Task: give the experimental result for Cd (along a, 200 K).
Answer: linear thermal expansion coefficient 16 10⁻⁶/K

Task: give the experimental result for Rb (mean, mostly over 0-100 C).
Answer: linear thermal expansion coefficient 90 10⁻⁶/K